Values from experiment

- La (hexagonal, for La-La): bond length (lab-measured) 3.74 Å
- H2Ta6Cl18(H2O)6 (within Ta6 octahedron, for Ta-Ta): bond length (lab-measured) 2.96 Å
- Re (hP2, for Re-Re, 298 K): bond length (lab-measured) 2.74 Å
- Fe90Zr10 (amorphous, as-quenched, shorter of two fitted subshells, for Zr-Fe, 298 K): bond length (lab-measured) 2.62 Å
- N2O4 (monoclinic, for N-O): bond length (lab-measured) 1.21 Å
- LiH3(SeO3)2 (Pc, Se(2)-O(4), for Se-O, 298 K): bond length (lab-measured) 1.765 Å
- Sc (P63/mmc, hcp, for Sc-Sc, 298 K): bond length (lab-measured) 3.256 Å
- CsVCl3 (for V-Cl): bond length (lab-measured) 2.48 Å